What is the band gap of ReSi? It has none, as it is a metal. Hf5Re24 is a metal, with no band gap. For VRe3, the band gap is zero. Re3B is a metal, with no band gap.